Measured properties

formula & method & superconducting temperature [K] \\
\hline
Mo2C & experiment & 4 \\
Os2Sc (P63/mmc, C14) & experiment & 4.6 \\
Ru(Sr0.97Na0.03)2GdCu2O8 (polycrystal, onset) & experiment & 45 \\
Nb3Al0.8Ga0.2 (Pm-3n, A15) & experiment & 19 \\
PuCoGa5 (tetragonal) & experiment & 18 \\
YBa2Cu4O8 (zero field, from 3D-XY critical fluctuation fit) & experiment & 78 \\
YB2C2 (YB2C2 type) & experiment & 3.6 \\
Cr14Mo26W12Re35Ru13C20 (β-Mn type) & experiment & 3.4 \\
Tl2Ba2Ca2Cu3O10 (film, 2223, dc single-target sputtered on LaAlO3) & experiment & 110 \\
Ca5C60 & experiment & 8.3 \\
(Eu0.6667Ce0.3333)4(La0.3333Ba0.3333Sr0.3333)4Cu6O16 (ceramic, 4:4:6, oxygen content 16+z) & experiment & 28 \\
C1.45La0.5Th0.5 (highest reported) & experiment & 14 \\
Tl & experiment & 2.3 \\
In0.73Tl0.27 & experiment & 3.4 \\
ZrN0.85 (Fm-3m, B1 (NaCl)) & experiment & 8.7 \\
Mo (Im-3m, bcc) & experiment & 1 \\